Laboratory data

LiCr1.5Sb0.5O4 (spinel) | experimental | unit cell a = 8.37 Å
PbO (yellow, orthorhombic, 300 K) | experimental | unit cell a = 5.891 Å, c = 5.489 Å